Reported measurements

In the laboratory, SiC (ceramic, dense ceramic) shows a Poisson's ratio of 0.17.
According to lab measurements, BaF2 (fluorite) has a Poisson's ratio of 0.31.
According to lab measurements, TiB2 (ceramic, commercial pressure-assisted densified) has a Poisson's ratio of 0.11.
In the laboratory, SiO2 (amorphous, fused quartz, 298 K) shows a Poisson's ratio of 0.17.
In the laboratory, Pb (typical value) shows a Poisson's ratio of 0.45.
In the laboratory, MgO (Fm-3m, rock salt, Hill average of single-crystal constants, 293 K) shows a Poisson's ratio of 0.18.
In the laboratory, MgCO3 (R-3c, calcite type, Hill average of single-crystal stiffnesses, 298 K) shows a Poisson's ratio of 0.25.
In the laboratory, W (2273 K) shows a Poisson's ratio of 0.29.
In the laboratory, Zn (P63/mmc, A3) shows a Poisson's ratio of 0.25.
In the laboratory, CaHPO4(H2O)2 (powder, isotropic compact, extrapolated from high pressure to full density) shows a Poisson's ratio of 0.31.
In the laboratory, Ho (hcp) shows a Poisson's ratio of 0.23.
In the laboratory, TiC (fcc) shows a Poisson's ratio of 0.19.
According to lab measurements, B4C (ceramic, hot pressed) has a Poisson's ratio of 0.14.
According to lab measurements, Cu (-S12/S11, from single-crystal elastic constants, along [100], 298 K) has a Poisson's ratio of 0.42.
In the laboratory, BaSO4 (barite, isotropic polycrystalline average) shows a Poisson's ratio of 0.32.
In the laboratory, NaBr (polycrystal, cubic, polycrystal average from single-crystal data, 293 K) shows a Poisson's ratio of 0.26.